Reported measurements

(Mg1.54Li0.23Sc0.23)Si2O6 (Pna21, protopyroxene, P21cn, high-pressure phase, extrapolated to zero pressure) | measured | bulk modulus 111 GPa
Bi (isothermal, 298 K) | measured | bulk modulus 32 GPa
KI (6-coordinate) | measured | bulk modulus 12 GPa
CuBr | measured | bulk modulus 39 GPa